Laboratory data

compound	cohesive energy (lab-measured) [kJ/mol]
Sb (atomisation enthalpy at 298.15 K, 298 K)	262.3
Ce (standard enthalpy of atomization)	420